Measurements on CrPt3 (Pm-3m, Cu3Au type, ordered state, for Pt) yield an ordered moment of 0.27 μB.
Measurements on FeCl2 (CdCl2 type, for Fe) yield an ordered moment of 4.5 μB.
By experiment, one obtains for YBa2Cu2.94Fe0.06O6.3 (saturation, M1 site (Cu1 chains), site average with Fe, for Cu) an ordered moment of 0.06 μB.
Measurements on Er0.9Tb0.1 (total moment in cone, average per rare-earth atom, 4.2 K) yield an ordered moment of 9 μB.
By experiment, one obtains for CaMn2O4 (Pbcm, orthorhombic, for Mn, 4.2 K) an ordered moment of 3.6 μB.
Measurements on Sr2FeO3 (for Fe) yield an ordered moment of 3.1 μB.
Measurements on Mn3B4 (Immm, powder, Mn at 4(g) site, for Mn) yield an ordered moment of 0.44 μB.
Measurements on NdMnO3 (powder, orthorhombic perovskite, A-type antiferromagnetic Mn order, for Mn, 2 K) yield an ordered moment of 4.1 μB.
Measurements on MnPt3 (Pm-3m, Cu3Au type, ordered state, for Mn) yield an ordered moment of 3.64 μB.
By experiment, one obtains for ErBa2Cu3O6.53 (YBa2Cu3O7 type, extrapolated to 0 K, for Er) an ordered moment of 3.7 μB.
By experiment, one obtains for La0.6Sr0.4FeO2.962 (powder, quenched from 900 C, for Fe, 298 K) an ordered moment of 2.07 μB.
By experiment, one obtains for CrAs (Pnma, MnP type, double-helical magnetic state, for Cr) an ordered moment of 1.7 μB.